When GeS (orthorhombic) is measured, the heat of fusion is 20.9 kJ/mol. When TcF6 is measured, the heat of fusion is 4.72 kJ/mol. Researchers measured BaCl2 and found that its heat of fusion is 16.736 kJ/mol. When Pt is measured, the heat of fusion is 21.9 kJ/mol.